Values from experiment

Si (for Au, 973 to 1573 K) | measured | diffusion prefactor D0 0.00024 cm²/s
GaAs (for Cu, 373 to 773 K) | measured | diffusion prefactor D0 0.03 cm²/s
Ni (polycrystal, for Cu, 1123 to 1323 K) | measured | diffusion prefactor D0 0.72 cm²/s
GaAs (Be concentration below 1e19 cm-3, for Be) | measured | diffusion prefactor D0 2e-05 cm²/s
TiC0.87 (for C, 2073 to 2373 K) | measured | diffusion prefactor D0 45 cm²/s
Fe (Im-3m, ferrite (bcc), from data below 75 C only, for N) | measured | diffusion prefactor D0 0.0013 cm²/s
Ti (Im-3m, polycrystal, β, higher-energy term of two listed, for Ni, 1198 to 1873 K) | measured | diffusion prefactor D0 2 cm²/s
CaO (intrinsic, heated under argon, for Ca, 1738 to 2033 K) | measured | diffusion prefactor D0 0.00011 cm²/s
CsBr (for Xe, 530 to 850 K) | measured | diffusion prefactor D0 100 cm²/s
Si (intrinsic diffusion, for Sb) | measured | diffusion prefactor D0 4.6 cm²/s
Rb (bcc, for Rb) | measured | diffusion prefactor D0 0.23 cm²/s
Mg2SiO4 (forsterite, Co-Mg interdiffusion, high-temperature regime, for Co, along c, 1573 to 1673 K) | measured | diffusion prefactor D0 1900000 cm²/s